composition	plasma energy (lab-measured) [eV]
GdP (free-electron part after removing interband transitions; sample-dependent carrier density, 300 K)	1.53
Al	15
Ag (free-carrier contribution only, bound electrons removed)	9.2
Au (Drude model)	8.6
La1.8Sr0.2CuO4 (simple Drude fit including midinfrared absorption, in the basal plane, 300 K)	2.4
Au	8.89
GdP (free-carrier part after removing interband transitions; depends on sample's carrier density, 298 K)	1.53
Zn	10.01
Au (Drude parameter)	9.03
LaB6 (conduction-electron contribution, from zero crossing of its dielectric function)	4.3
CrO2 (P42/mnm, film, rutile, approximate, decoupled (unscreened) plasma energy)	2
KC8 (effective value, stage-1 graphite intercalation compound, E perpendicular to c, in the basal plane)	4.6